[experimental] Al2O3 (R-3c, ruby, doped with 0.05% Cr, 77 K): thermal conductivity = 10 W/(cm K)
[experimental] Ni (500 K): thermal conductivity = 0.72 W/(cm K)